Experimental results

Co2NbAl (Fm-3m, L2_1) by measurement -> Curie temperature 383 K
LaRh6B4 by measurement -> Curie temperature 6 K
Nd0.5Sr0.5MnO3 (perovskite, approximate; antiferromagnetic charge-ordered at lower temperature) by measurement -> Curie temperature 255 K
GdFe2 by measurement -> Curie temperature 813 K